Values from experiment

In the laboratory, Na3Zr2Si2PO12 (for Na) shows an activation energy of ionic conduction of 0.24 eV. According to lab measurements, SnCl2(H2O)2 (for H) has an activation energy of ionic conduction of 0.92 eV.